Experimental results

BaTiO3 (4d3/2, O 1s set at 531.0 eV, for Ba) was studied experimentally, and its core-level binding energy equals 92.5 eV.

FeS2 (Pa-3, pyrite, 2p3/2, disulfide component of air-oxidized surface, C 1s at 284.6 eV, for S) was studied experimentally, and its core-level binding energy equals 162.1 eV.

As measured, Th (6p1/2, for Th) is found to have a core-level binding energy of 24.5 eV.

As measured, Y0.95Ca0.05MnO3 (2p3/2, C 1s at 284.8 eV, for Mn) is found to have a core-level binding energy of 642 eV.

As measured, TiO2 (O 1s, oxide component, clean surface, referenced to C 1s at 285.0 eV, for O, 298 K) is found to have a core-level binding energy of 530.2 eV.

Pb2P2S6 (2p, C 1s at 285.0 eV, for P) was studied experimentally, and its core-level binding energy equals 133.4 eV.

As measured, Ta2O5 (amorphous, film, 4f7/2, e-beam evaporated, C 1s at 285.0 eV, for Ta) is found to have a core-level binding energy of 26.2 eV.

As measured, PrFe0.6Ru0.1Ni0.3O3 (powder, perovskite, Ru 3d5/2, Ru(III, IV) state, oxygen-deficient, as-prepared catalyst, for Ru) is found to have a core-level binding energy of 282.6 eV.

As measured, La2(CO3)3 (film, 3d5/2, for La) is found to have a core-level binding energy of 833.5 eV.

As measured, TiN (2p3/2, for Ti) is found to have a core-level binding energy of 455.7 eV.

As measured, PbS (4f7/2, for Pb) is found to have a core-level binding energy of 137.5 eV.

Sn3O4 (powder, triclinic, 3d5/2, Sn4+ component, C 1s at 284.8 eV, for Sn) was studied experimentally, and its core-level binding energy equals 486.93 eV.

Tb (5s, for Tb) was studied experimentally, and its core-level binding energy equals 40 eV.

FeS2 (Pa-3, pyrite, 2p3/2, Au 4f7/2 at 83.9 eV, for S, 298 K) was studied experimentally, and its core-level binding energy equals 162.6 eV.

ZnO (1s, in transfer film on steel, for O) was studied experimentally, and its core-level binding energy equals 530.4 eV.

As measured, Si3N4 (film, Si 2p doublet centroid, approximate, thin film thermally grown on Si(100), for Si) is found to have a core-level binding energy of 102 eV.

HoSb (Fm-3m, NaCl type, 4f, 4L final state, shoulder, vs Fermi level, for Ho) was studied experimentally, and its core-level binding energy equals 10 eV.